compound	bond length (experimental) [Å]
CoSe2 (Pa-3, pyrite type, for Co-Se)	2.45
FeS2 (FeS2 type, for S-S)	2.177
Ni2P2O7 (P21/c, δ, mean over six-coordinated metal site, metastable phase, for Ni-O, 298 K)	2.1
S5N5Ga2Cl7 (mean terminal bond in M2X7 anion, for Ga-Cl)	2.13
Y3Al5O12 (Al(1) site, for Al-O)	1.937
Fe2Zr (crystallographic value, for Zr-Zr)	3.061
LiVO3 (pyroxene, mean over M1 octahedral site, for Li-O)	2.153
Lu2O3 (for Lu-O)	2.23
AlN (P63mc, wurtzite, shorter of two bond types, for Al-N)	1.885
Fe2Si2O6 (Pbca, orthoferrosilite, mean of 6, M2 site, for Fe-O)	2.223
Co2(OH)3Cl (rhombohedral, Co site with six OH, for Co-O)	2.12
LaNbTiO6 (Pnma, shortest La-O distance, for La-O)	2.48
SiS2 (Ibam, C42, for Si-S)	2.144
Tc (P63/mmc, hcp, for Tc-Tc, 298 K)	2.703
MnP4 (P-1, 6L triclinic, average of the six M-P bonds, for Mn-P)	2.275
Sr2MnGaO4.78F1.22 (P4/mmm, powder, tetragonal perovskite, apical, for Mn-O)	1.876
Na2B18Se16 (P-3, average, for B-B, 298 K)	1.781
Ni2SiO4 (olivine, mean of 4 bonds, T site, for Si-O)	1.639
Sn2OSO4 (Sn1 site, shortest of four bonds, for Sn-O)	2.15
YbP (Fm-3m, NaCl type (B1), for Yb-P)	2.772
MnSb (P63/mmc, NiAs type, for Mn-Sb)	2.81
MgSiO3 (perovskite-type, mean of six Si-O in SiO6 octahedron, for Si-O)	1.79
K2FeF5 (Pna21, orthorhombic, Pn2_1a, mean, terminal F, for Fe-F)	1.88
VF2 (rutile type, other two of the six M-X bonds, for V-F)	2.074